composition	thermal conductivity (measured) [W/(m K)]
Al6Si2O13 (ceramic, mullite, 293 K)	6.1
Ag (commercial purity, 298 K)	420
Si (395 K)	115
PbTe (n-type, doped with 0.1 mol% PbI2, 573 K)	2.6
C (Fd-3m, film, diamond, CVD film, 60-170 um thick, 373 K)	1344
Pt (600 K)	73
LiYF4 (tetragonal)	6.3
ZnSe (CVD, Raytheon Raytran, 300 K)	18
NbB2	19.7
ZnO (ceramic, gray, bulk density 5.20 g/cm3, 311 K)	23.5
Si (7.8e+14 carriers per cm³, n-type, oxygen-doped, 273 K)	150
SiO2 (amorphous, fused silica, 573 K)	1.7
UO2 (330 K)	8.2
Si3N4 (ceramic, hot isostatically pressed, 99-100% dense, 298 K)	22
AlAs (bulk, approximate value)	84
SiC (α, in the basal plane, 200 K)	950